Laboratory data

Task: give the experimental result for CdDy2S4 (Fd-3m, spinel, congruent).
Answer: melting point 1590 °C

Q: What melting point has been measured for FeO?
A: 1410 °C.

Q: What melting point has been measured for OsO4 (white form)?
A: 42 °C.

Q: What melting point has been measured for Nb3Sn (A15, incongruent, peritectic, phase forms near 22 at.% Sn)?
A: 2130 °C.

Task: give the experimental result for Zn3Sb2.
Answer: melting point 565 °C

Q: What melting point has been measured for AlCl3 (above the sublimation point of 180 C)?
A: 192 °C.

Q: What melting point has been measured for Li3CdB3O7 (P21/c)?
A: 780 °C.

Q: What melting point has been measured for Cu2CoSnS4 (congruent)?
A: 918 °C.

Q: What melting point has been measured for Cr3P (tetragonal)?
A: 1520 °C.

Task: give the experimental result for As4O6 (cubic).
Answer: melting point 278 °C

Task: give the experimental result for CsCl.
Answer: melting point 638 °C

Task: give the experimental result for ZrAl2 (congruent).
Answer: melting point 1640 °C

Q: What melting point has been measured for NdZn (congruent)?
A: 923 °C.

Q: What melting point has been measured for Al (polycrystal, 1199 high-purity grade, O temper)?
A: 660 °C.

Q: What melting point has been measured for HIO3 (approximate; dehydration begins near 100 C)?
A: 110 °C.

Q: What melting point has been measured for Ti3S (tetragonal, incongruent)?
A: 1300 °C.

Q: What melting point has been measured for K3Tm(SO4)3 (incongruent)?
A: 920 °C.

Task: give the experimental result for La3Ga5.5Nb0.5O14.
Answer: melting point 1510 °C

Task: give the experimental result for Pt (Fm-3m, fcc).
Answer: melting point 1770 °C

Task: give the experimental result for Ta5Si3.
Answer: melting point 2500 °C

Task: give the experimental result for Te.
Answer: melting point 449 °C

Task: give the experimental result for As.
Answer: melting point 814 °C

Q: What melting point has been measured for NaIO3?
A: 422 °C.

Q: What melting point has been measured for Sm2S3 (approximate)?
A: 1780 °C.